Laboratory data

Experiment gives SnTe (0 K) a band gap of 0.3 eV. Experiments find that Cu2ZnGeS4 has a band gap of 2.0 eV.